Laboratory data

NaCrS2 (R-3m, NaHF2 type, hexagonal axes) was studied experimentally, and its unit cell equals c = 19.57 Å. Fe (Fm-3m, γ, fcc, high-temperature phase, above 912 C) was studied experimentally, and its unit cell equals a = 3.647 Å. As measured, MoOCl2 (monoclinic) is found to have a unit cell of a = 12.77 Å, b = 3.76 Å, c = 6.54 Å. As measured, Co (fcc, high-temperature allotrope) is found to have a unit cell of a = 3.55 Å. GeO2 (low-quartz) was studied experimentally, and its unit cell equals a = 4.987 Å, c = 5.652 Å. As measured, NaMg4Si6O15(OH)3 (monoclinic) is found to have a unit cell of a = 10.132 Å, b = 27.12 Å, c = 5.257 Å. Mg (P63/mmc, polycrystal, hcp, minor phase in as-cast Mg-Ni-Cu(-Y) alloy) was studied experimentally, and its unit cell equals a = 3.216 Å. As measured, NiPt (tP4) is found to have a unit cell of a = 3.823 Å, c = 3.589 Å. As measured, Y2Fe17C3 is found to have a unit cell of a = 8.64 Å, c = 8.46 Å. As measured, SrKPO4 (high-temperature hexagonal or trigonal form, 1373 K) is found to have a unit cell of a = 5.65 Å, c = 7.78 Å. As measured, Cu2TiIn (Fm-3m, Cu2MnAl type) is found to have a unit cell of a = 6.222 Å. As measured, Co2TiO4 (Fd-3m, ceramic, cubic spinel, as sintered) is found to have a unit cell of a = 8.46 Å. As measured, NbS2 (rhombohedral) is found to have a unit cell of a = 3.33 Å, c = 17.81 Å. Cr2ZnO4 (spinel) was studied experimentally, and its unit cell equals a = 8.313 Å. CaLa2S4 (I-43d, Th3P4 type) was studied experimentally, and its unit cell equals a = 8.687 Å. PbFe12O19 (P63/mmc, magnetoplumbite, along a, 298 K) was studied experimentally, and its unit cell equals a = 5.877 Å. As measured, Er2(SO4)3(H2O)8 (monoclinic) is found to have a unit cell of a = 18.164 Å, b = 6.68 Å, c = 13.443 Å. PBH3(NH2)3 was studied experimentally, and its unit cell equals a = 9.414 Å, b = 9.492 Å, c = 6.227 Å. As measured, Fe3(PO4)2(H2O) (P2_1/a setting) is found to have a unit cell of a = 9.431 Å, b = 10.066 Å, c = 8.04 Å. As measured, TaGe2 (P6222, C40) is found to have a unit cell of a = 4.938 Å, c = 6.74 Å. As measured, CaCO3 is found to have a unit cell of a = 4.995 Å, c = 16.92 Å. As measured, H2SeO3 (orthorhombic) is found to have a unit cell of a = 9.13 Å, b = 5.99 Å, c = 5.09 Å. As measured, HoBa2Cu4O8 (powder, A-centered orthorhombic) is found to have a unit cell of a = 3.847 Å, b = 3.872 Å, c = 27.278 Å. As measured, SrPt2Sb2 (P4/nmm, CaBe2Ge2 type, earlier literature report of tetragonal cell) is found to have a unit cell of a = 4.603 Å, c = 10.565 Å. As measured, Y2Fe14BH3.6 (P42/mnm, 10 K) is found to have a unit cell of a = 8.88 Å, c = 12.114 Å. As measured, Al13Si5O20ClF2(OH)16 (F-43m, zunyite) is found to have a unit cell of a = 13.87 Å. Na2AuGe (orthorhombic) was studied experimentally, and its unit cell equals a = 7.227 Å, b = 7.529 Å, c = 4.417 Å. NaFe9(BO3)3Si6O18O3(OH) (R3m, povondraite) was studied experimentally, and its unit cell equals a = 16.186 Å, c = 7.444 Å. SnS0.4Se1.6 (P-3m1, CdI2 type (C6)) was studied experimentally, and its unit cell equals a = 3.77 Å, c = 6.105 Å. YCo4B (P6/mmm, CeCo4B type, 298 K) was studied experimentally, and its unit cell equals c = 6.891 Å. As measured, Pb5SO8 (monoclinic) is found to have a unit cell of c = 11.482 Å. AlNi (β, cP2) was studied experimentally, and its unit cell equals a = 2.89 Å.